Values from experiment

formula	superconducting temperature (measured) [K]
C6Yb (graphite intercalation compound)	6.5
La1.85Sr0.15CuO4 (bulk, highest value, oxygen content sensitive)	40
Nb3Al (Pm-3n, A15)	19
TaC (Fm-3m, NaCl structure, approximate, stoichiometric)	10
U (β, approximate value)	0.8
Na0.33CoO2(H2O)1.3 (approximate value)	5
CoSi2 (bulk value)	1.2
Al (zero field)	1.2
La1.85Sr0.15CuO4 (nominal composition)	33
(TaNb)67(HfZrTi)22 (bcc, arc melted, nominal composition)	7.8
Tl2Ba2Ca2Cu3O10 (zero pressure, nearly optimally doped)	129
Mo6NdS8 (R-3, Mo6PbS8 type)	3.6
Bi2Sr2Ca3Cu4O12 (Bi-2234, highest reported, possibly Pb-doped)	90
B4LuRh4 (B4LuRh4 type (oC108))	6.2
Bi2Sr2Ca2Cu3O10 (Bi-2223, highest reported, ideal formula)	110
YBa2Cu3O7 (Y-Ba-Cu-O system)	92
Pd4Se (tetragonal)	0.42
Pb0.25Tl0.75 (solid solution, 75 at.% Tl)	2.5
YbRh2Si2 (onset, in earth's magnetic field)	0.0019
HgBa2Ca4Cu5O12 (Hg-1245)	110
YFe4P12 (Im-3, filled skutterudite, approximate)	7
Tl0.7LaSrCuO5 (P4/mmm, TlBa2CuO5 type, onset, nominal composition)	40
AlNb3 (highest measured value)	19
La1.85Ba0.15CuO4	30
La0.992Gd0.008 (dilute magnetic alloy)	1.5
Sn3Th (Pm-3m, L1_2)	3.3
Ti3Sb (Pm-3n, A15)	5.7
YBa2Cu3O7 (onset)	90
IrNb3	1.7
Bi2Sr2Ca2Cu3O10 (film, 2223, zero resistance)	104
TaC	11
AuAl2	0.16